K6Mo3Cl12 (powder, tetragonal cell) | experimental | unit cell a = 16.02 Å, c = 12.18 Å
W0.62C0.38 (Fm-3m, γ, NaCl type, at 38 at% C) | experimental | unit cell a = 4.22 Å
Pb4Er6(SiO4)6(OH)2 (P63/m, apatite) | experimental | unit cell a = 9.68 Å, c = 6.84 Å
CaMn4Si5O15 (rhodonite) | experimental | unit cell c = 6.75 Å
In2O3 (film, body-centred cubic, undoped, spray-deposited film) | experimental | unit cell a = 10.128 Å
Th2In (I4/mcm, CuAl2 type) | experimental | unit cell a = 7.787 Å, c = 6.113 Å
GaN (F-43m, zinc blende, grown on cubic substrate) | experimental | unit cell a = 4.503 Å
Rb2NaFeF6 (Fm-3m, cubic elpasolite) | experimental | unit cell a = 8.465 Å
UO2 (ceramic, O/M 2.00, after reaction with Cs at 680 C, 298 K) | experimental | unit cell a = 5.471 Å
Mg(OH)Cl (R-3m, C19 type) | experimental | unit cell a = 3.36 Å
K3UF7 (I41/amd, α', tetragonal) | experimental | unit cell a = 9.2 Å, c = 18.4 Å
TbB2 (hexagonal) | experimental | unit cell a = 3.28 Å, c = 3.86 Å
ZnF2 (P42/mnm) | experimental | unit cell a = 4.715 Å, c = 3.131 Å
(NH4)2FeCl5(H2O) (orthorhombic) | experimental | unit cell a = 13.68 Å, b = 9.88 Å, c = 7.02 Å
La1.5Mg0.5Ni7 (P63/mmc, Ce2Ni7 type) | experimental | unit cell a = 5.029 Å, c = 24.22 Å
Pb0.91La0.09(Zr0.65Ti0.35)0.9775O3 (film, pseudo-cubic perovskite, pseudo-cubic cell, sol-gel film on (110) sapphire, minor pyrochlore) | experimental | unit cell a = 4.079 Å